Measured properties

compound, source, bond length [Å]
"CoSb2 (P21/c, arsenopyrite type, short metal-metal bond, for Co-Co, 298 K)", lab-measured, 3.01